Laboratory data

By experiment, one obtains for Cd (polycrystal, not well substantiated) a work function of 4.22 eV.
By experiment, one obtains for C (monolayer, graphene, undoped, mechanically exfoliated, approximate) a work function of 4.5 eV.
By experiment, one obtains for CsPbBr3 (film) a work function of 4.4 eV.
By experiment, one obtains for K (Im-3m, bcc) a work function of 2.24 eV.
Measurements on Ru (metallic Ru on electrode surface) yield a work function of 4.6 eV.
By experiment, one obtains for ZnO ((10-10) face, polished and annealed) a work function of 4.37 eV.
Measurements on Sc yield a work function of 3.5 eV.
By experiment, one obtains for Cd (mean of literature values) a work function of 4.04 eV.